Measured properties

Zr (α, for O, 673 to 873 K) | measured | diffusion prefactor D0 9.4 cm²/s
Ti (Im-3m, bcc, commercial Ti, purity 99.6%, Fe-59 tracer, for Fe, 1238 to 1557 K) | measured | diffusion prefactor D0 0.012 cm²/s